Values from experiment

## GaAs (F-43m, zincblende, 300 K)
Lab-measured results
density: 5.3 g/cm³